Values from experiment

As measured, BaB2O4 (β, d22) is found to have a second-harmonic coefficient of 2.2 pm/V. As measured, LiNbO3 (at 1060 nm, d32) is found to have a second-harmonic coefficient of -5.5 pm/V. As measured, ZnO (d31) is found to have a second-harmonic coefficient of 1.9 pm/V. KTiOAsO4 (d33, for mid-IR use) was studied experimentally, and its second-harmonic coefficient equals 16 pm/V. As measured, KTiOAsO4 (at 1064 nm, d33) is found to have a second-harmonic coefficient of 16 pm/V. As measured, NH4H2PO4 (at 694.3 nm, tetragonal, d14) is found to have a second-harmonic coefficient of 0.4 pm/V. PbNb4O11 (at 1064.2 nm, d32) was studied experimentally, and its second-harmonic coefficient equals 6.7 pm/V. ZnO (at 1058 nm, hexagonal, class 6mm, d31) was studied experimentally, and its second-harmonic coefficient equals 1.8 pm/V. GaP (d14) was studied experimentally, and its second-harmonic coefficient equals 80 pm/V. SiO2 (α-quartz, d11) was studied experimentally, and its second-harmonic coefficient equals 0.3 pm/V. LiInSe2 (at 2800 nm, d31, relative to d36 of AgGaS2) was studied experimentally, and its second-harmonic coefficient equals 10 pm/V. As measured, ZnS (at 1058 nm, α, d33) is found to have a second-harmonic coefficient of 11 pm/V.